Gap
- CeRh3: 0 eV
- CeNiGe2: 0 eV